Experimental results

Measurements on Tl (hcp, for Ag, in the basal plane, 388 to 493 K) yield a diffusion prefactor D0 of 0.038 cm²/s.
Measurements on Fe (for N) yield a diffusion prefactor D0 of 0.005 cm²/s.
By experiment, one obtains for Ti (β, bcc, low-temperature branch of curved Arrhenius plot, for Ti) a diffusion prefactor D0 of 0.00036 cm²/s.
By experiment, one obtains for Ti (Im-3m, β, below about 1200 C, for V) a diffusion prefactor D0 of 0.001 cm²/s.